Experimental results

Al2O3 (film, plasma-enhanced ALD Al2O3, with GaN) | lab-measured | size of the valence band offset 1.8 eV
ZnSe ((110) face, average, annealed crystalline ZnSe on GaAs(110), with GaAs, GaAs's edge is higher) | lab-measured | size of the valence band offset 1.03 eV
HfO2 (with GaN) | lab-measured | size of the valence band offset 0.3 eV
CuInSe2 (chalcopyrite, with CdS) | lab-measured | size of the valence band offset 1.2 eV